Experimental results

C (at 410.2 nm, diamond) | experimental | refractive index 2.5